Reported measurements

When MgNi0.47V1.53O4 (Fd-3m, spinel) is measured, the unit cell is a = 8.374 Å.
When Ge6Sb2Te9 (cubic, high-temperature modification) is measured, the unit cell is a = 6 Å.
Researchers measured Zr (Im-3m, β (bcc), 1140 K) and found that its unit cell is a = 3.62 Å.
When Dy0.2Ho0.8Al2 is measured, the unit cell is a = 7.81 Å.
When Nd2SiO5 is measured, the unit cell is a = 9.25 Å, b = 7.268 Å, c = 6.886 Å.
Researchers measured MgMnGeO4 (olivine) and found that its unit cell is a = 4.982 Å, b = 10.559 Å, c = 6.181 Å.
Researchers measured Eu5Sn3S12 (Pm21b setting) and found that its unit cell is a = 3.924 Å, b = 11.509 Å, c = 20.219 Å.
Researchers measured Mn (I-43m, α, 298 K) and found that its unit cell is a = 8.895 Å.
When Si(V0.9Mo0.1)3 (Pm-3n, A15) is measured, the unit cell is a = 4.732 Å.
Researchers measured Pb0.884Cd0.116Te (powder, smoothed fit to measured a(T), 300 K) and found that its unit cell is a = 6.411 Å.
Researchers measured NbSe2 (2H) and found that its unit cell is a = 3.442 Å.
Researchers measured LaCrO3 (perovskite, cubic or pseudocubic perovskite cell) and found that its unit cell is a = 3.874 Å.